Measured properties

## K2SO4
Experimental results
heat of fusion: 34.4 kJ/mol

## HgBr2 (orthorhombic)
Experimental results
heat of fusion: 17.9 kJ/mol

## Na (Im-3m, bcc)
Experimental results
heat of fusion: 2.6 kJ/mol

## NiCl2
Experimental results
heat of fusion: 77.17 kJ/mol

## H2Te
Experimental results
heat of fusion: 3.7949 kJ/mol

## Bi2S3 (Pnma)
Experimental results
heat of fusion: 79.4 kJ/mol

## NaClO3
Experimental results
heat of fusion: 21.96 kJ/mol

## Mo
Experimental results
heat of fusion: 36 kJ/mol